| compound | thermal conductivity [W/(cm K)], measured |
|---|---|
| BN (ceramic, hexagonal, highest reported for ceramic) | 0.16 |
| Si (bulk) | 1.4 |
| Pt0.7976Ir0.2024 (polycrystal, annealed) | 0.17 |
| Ge (doped, electrical conductivity 1000 S/cm, 298 K) | 0.636 |